Experimental results

Researchers measured CdS (α, largest measured, nearly pure, 300 K) and found that its electron mobility is 295 cm²/(V s).

When TiO2 (I41/amd, anatase, approximate value, 50 K) is measured, the electron mobility is 600 cm²/(V s).

Researchers measured GaAs (F-43m, zincblende, drift, 300 K) and found that its electron mobility is 8500 cm²/(V s).

When In0.53Ga0.47As (F-43m, zincblende, 300 K) is measured, the electron mobility is 13800 cm²/(V s).

Researchers measured Cd3As2 (amorphous, film, 1.1e+18 carriers per cm³, Hall, 300 K) and found that its electron mobility is 95 cm²/(V s).

When GaAs (film, 4.1e+15 carriers per cm³, n-type, unintentionally doped, (111) epitaxial 50 um film on Verneuil spinel, Hall) is measured, the electron mobility is 3820 cm²/(V s).

Researchers measured Si0.95Ge0.05 (film, n-type, donors 6.30e18 cm-3, strained on Si, LPCVD, in-plane, 295 K) and found that its electron mobility is 97 cm²/(V s).

When Al2O3 (100 to 350 K) is measured, the electron mobility is 3 cm²/(V s).

Researchers measured Ba7.93Ga17.13Si28.72 (1.1e+21 carriers per cm³, type I clathrate, 298 K) and found that its electron mobility is 7.3 cm²/(V s).

When C (Fd-3m, diamond, guide value for pure material, 298 K) is measured, the electron mobility is 1800 cm²/(V s).

Researchers measured TiO2 (P42/mnm, rutile, reduced by annealing, Hall, 298 K) and found that its electron mobility is 0.2 cm²/(V s).

When SnO2 (film, 6e+20 carriers per cm³, heavily F-doped, oxygen-deficient, degenerate n-type) is measured, the electron mobility is 23 cm²/(V s).

When InP (film, 1.3e+14 carriers per cm³, vapour-phase epitaxy, 77 K) is measured, the electron mobility is 140000 cm²/(V s).

Researchers measured SnO2 (film, doped with 0.4 mole % Sb, spray hydrolysis at 650 C, Hall) and found that its electron mobility is 35 cm²/(V s).

When InAs (purest available material, drift, 300 K) is measured, the electron mobility is 33000 cm²/(V s).

Researchers measured In2O3 (film, doped with 2 wt% Ti, sputtered on quartz, vacuum annealed at 520 C) and found that its electron mobility is 49 cm²/(V s).

When ZnO (P63mc, film, 2e+18 carriers per cm³, wurtzite, undoped n-type, ALD, annealed at 950 C in N2) is measured, the electron mobility is 22 cm²/(V s).

When GaAs (Si-diffused surface layer, compensated, annealed 950 C 15.5 s, sheet density 7.3e13 cm-2, Hall) is measured, the electron mobility is 884 cm²/(V s).

When C (Fd-3m, diamond, approximate value, drift, 298 K) is measured, the electron mobility is 2000 cm²/(V s).

When InAs (highest value obtained, drift, 300 K) is measured, the electron mobility is 33000 cm²/(V s).

Researchers measured AlN (film, 1.8e+15 carriers per cm³, Si-doped, n-type, Hall, 300 K) and found that its electron mobility is 125 cm²/(V s).

Researchers measured GaAs (pure, undoped, 300 K) and found that its electron mobility is 8500 cm²/(V s).

Researchers measured InAs (film, n-type, 5e15 to 1e16 per cm3, single-crystal epitaxial film 50-150 um thick, 77 K) and found that its electron mobility is 120000 cm²/(V s).

When ZnAs2 (monoclinic) is measured, the electron mobility is 500 cm²/(V s).

Researchers measured ZnO (film, 1.2e+17 carriers per cm³, n-type, MBE on MgO-buffered c-plane sapphire, 298 K) and found that its electron mobility is 130 cm²/(V s).

Researchers measured InP (2.3e+15 carriers per cm³, n-type, Fe-doped, partly compensated, LEC-grown, Hall, 300 K) and found that its electron mobility is 4620 cm²/(V s).

Researchers measured CdSe (298 K) and found that its electron mobility is 650 cm²/(V s).

When PbTe (Fm-3m, rock salt, 298 K) is measured, the electron mobility is 1800 cm²/(V s).

When InP (film, 1.2e+18 carriers per cm³, Se-doped n-type LPE layer, Hall, 300 K) is measured, the electron mobility is 1730 cm²/(V s).

When ZnO (film, 4.9e+18 carriers per cm³, Sb-doped, 2 at.% Sb target, 7e-3 mbar O2, Hall, 298 K) is measured, the electron mobility is 42 cm²/(V s).

Researchers measured GaAs0.975Bi0.025 (film, n-type, approximate value, Hall, 298 K) and found that its electron mobility is 2600 cm²/(V s).

When SnO2 (film, 5.8e+19 carriers per cm³, undoped, hydrolysis-deposited, 820 A thick, Hall, 298 K) is measured, the electron mobility is 17 cm²/(V s).